- PbSe (at 10600 nm, 298 K): refractive index (experimental) 4.7
- CaZnSiO3(OH)2 (Cc, at 589 nm, clinohedrite, greatest principal value): refractive index (experimental) 1.669
- SrCaB14O20(OH)6(H2O)5 (P21/c, at 589 nm, strontioginorite, least principal value): refractive index (experimental) 1.512
- KCl (Fm-3m, at 589 nm, sylvite): refractive index (experimental) 1.5
- GaP (at 550 nm): refractive index (experimental) 3.3
- NaBr (at 589 nm, cubic, 298 K): refractive index (experimental) 1.641
- KMnO4 (at 671 nm, greatest principal value): refractive index (experimental) 1.85
- HgS (at 630 nm, trigonal (32), in the basal plane, 293 K): refractive index (experimental) 2.83